Reported measurements

V7S8 (P3221, eliopoulosite, mean for V4 site, natural sample with minor Ni, Fe, for V-S) by measurement -> bond length 2.417 Å